Values from experiment

[measured] RbCaF3 (Pm-3m, perovskite, Hill average of measured single-crystal constants, 298 K): shear modulus = 27.28 GPa
[measured] Ti2AlC (polycrystal): shear modulus = 118 GPa
[measured] Ru (P63/mmc, hcp, annealed, 298 K): shear modulus = 173 GPa
[measured] Tb (0 K): shear modulus = 29.6 GPa
[measured] Ca3Al2Si3O12 (garnet): shear modulus = 104 GPa
[measured] Ti2SC (polycrystal): shear modulus = 129 GPa
[measured] W: shear modulus = 160 GPa
[measured] Pt (polycrystal): shear modulus = 64 GPa
[measured] KI (Fm-3m, polycrystal, NaCl structure, Voigt-Reuss-Hill average of single-crystal constants, 298 K): shear modulus = 5.96 GPa
[measured] Al (Fm-3m, (111) face, fcc, single-crystal shear modulus for slip in the {111} plane, not polycrystal average): shear modulus = 24.8 GPa
[measured] C (diamond): shear modulus = 535 GPa
[measured] Sn (polycrystal, cast block, average over directions, inhomogeneous and anisotropic): shear modulus = 16.93 GPa
[measured] ZnO (P63mc, wurtzite, 300 K): shear modulus = 50 GPa
[measured] TlCdF3 (Pm-3m, cubic perovskite, Hill average of single-crystal elastic constants, 298 K): shear modulus = 22.77 GPa
[measured] Pb (291 K): shear modulus = 7.5 GPa
[measured] Ir: shear modulus = 200 GPa
[measured] W (polycrystal): shear modulus = 152 GPa
[measured] SiC (ceramic, α (mainly 6H), hot-pressed, Al-based sintering aid): shear modulus = 195 GPa
[measured] Rb: shear modulus = 0.91 GPa
[measured] UO2 (polycrystal, cubic, 293 K): shear modulus = 87 GPa
[measured] Li (quasi-isotropic, 298 K): shear modulus = 3.35 GPa
[measured] Fe0.65Ni0.35 (paramagnetic-state modulus): shear modulus = 74 GPa
[measured] Mg: shear modulus = 17.3 GPa
[measured] LiYF4 (I41/a): shear modulus = 32 GPa